CsI (Pm-3m, bcc, 300 K) | lab-measured | volume thermal expansion coefficient 138 10⁻⁶/K
H2O (ice, 233 K) | lab-measured | volume thermal expansion coefficient 129 10⁻⁶/K